CF0.5 possesses a forbidden gap of 2.2 eV. Consider indium trifluoride, which has a forbidden gap of 8.2 eV.